Experiments find that U (polycrystal, γ, for Au, 1057 to 1280 K) has an activation energy of diffusion of 127 kJ/mol.

Experiment gives CaCO3 (R-3c, calcite, hydrothermal, 100 MPa H2O, for O, 673 to 1073 K) an activation energy of diffusion of 173 kJ/mol.

Experiment gives Fe (Fm-3m, γ (A1), representative literature value, for Fe) an activation energy of diffusion of 270 kJ/mol.

Experiments find that Fe0.8185Mn0.1815 (polycrystal, for Fe, 1263 to 1573 K) has an activation energy of diffusion of 282 kJ/mol.

Experiments find that Fe (Im-3m, α, interstitial solute, for C) has an activation energy of diffusion of 85 kJ/mol.

Experiment gives Ti (β, for C, 1223 to 1423 K) an activation energy of diffusion of 203 kJ/mol.

Experiment gives Cr0.51Fe0.49 (for Fe, 1313 to 1673 K) an activation energy of diffusion of 313 kJ/mol.

Experiment gives Ag (protium, absence of trapping, for H) an activation energy of diffusion of 30 kJ/mol.